Experiments find that Bi0.95Sb0.05 (1.4e+17 carriers per cm³, undoped, T-point holes, tensor component mu33, along c, 80 K) has a hole mobility of 1.2 m²/(V s). Experiment gives Ge (1e+14 carriers per cm³, p-type, In-doped, Hall, 77 K) a hole mobility of 3 m²/(V s). Experiment gives Ge (300 K) a hole mobility of 0.182 m²/(V s). Experiment gives Bi2Te3 (hexagonal layered) a hole mobility of 0.049 m²/(V s).